formula	heat capacity (lab-measured) [J/(mol K)]
Ti	25.24
Os (298.15 K)	24.69
Si (mean over 0-100 C, 273 to 373 K)	21.3
CaCl2(H2O)6 (298 K)	307
Nb2O5	133.5
Dy (hexagonal)	27.6
ZrSiO4 (I41/amd, zircon, mean over range, 294 to 324 K)	101
Sb2O3 (298.15 K)	101.4
In (labelled as constant-volume specific heat, 300 K)	26.8
VO2 (298 K)	62.59
Nb (bcc, 293 K)	25.2
Cu2Se (298 K)	81.4
GaN (P63mc, wurtzite, 300 K)	36.8
Mn (mean value, about room temperature to 100 C)	28
GaSe (298.15 K)	48.6
Cd (298 K)	26.1